[experimental] CaO (Fm-3m, NaCl type, 298 K): elastic constant C11 = 223 GPa
[experimental] LiTaO3 (constant field, 298 K): elastic constant C11 = 233 GPa
[experimental] KH2PO4 (tetragonal, 298 K): elastic constant C11 = 70.9 GPa
[experimental] Pu (fcc): elastic constant C11 = 36 GPa
[experimental] KI (fcc, adiabatic, 300 K): elastic constant C11 = 26.77 GPa
[experimental] LiBr (298 K): elastic constant C11 = 39.4 GPa
[experimental] Ne (Fm-3m, fcc, 10 K): elastic constant C11 = 1.649 GPa
[experimental] C (Fd-3m, diamond, 300 K): elastic constant C11 = 991 GPa
[experimental] NaMgF3 (orthorhombic perovskite, 298 K): elastic constant C11 = 126 GPa
[experimental] SiC (constants of hexagonal form): elastic constant C11 = 500 GPa
[experimental] CdTe (300 K): elastic constant C11 = 53.6 GPa
[experimental] Ni (adiabatic, 300 K): elastic constant C11 = 250.8 GPa
[experimental] Cu2O: elastic constant C11 = 121 GPa
[experimental] Ce (Fm-3m, γ): elastic constant C11 = 24.1 GPa
[experimental] Li (cubic, adiabatic, 298 K): elastic constant C11 = 13.5 GPa
[experimental] BaO (Fm-3m, rock salt, 298 K): elastic constant C11 = 126.14 GPa
[experimental] ZnS (hexagonal, constant electric field, 298 K): elastic constant C11 = 123.4 GPa
[experimental] TiO2 (tetragonal): elastic constant C11 = 270.1 GPa
[experimental] Sr4KLiNb10O30 (tetragonal, 293 K): elastic constant C11 = 244 GPa
[experimental] NbN (film, epitaxial single-crystal film on MgO(001), from SAW dispersion inversion): elastic constant C11 = 556 GPa
[experimental] MgF2 (at 273 or 293 K): elastic constant C11 = 140 GPa
[experimental] Bi12GeO20: elastic constant C11 = 128.48 GPa
[experimental] Cu (300 K): elastic constant C11 = 164.48 GPa
[experimental] NH4Ga(SO4)2(H2O)12 (alum): elastic constant C11 = 23.95 GPa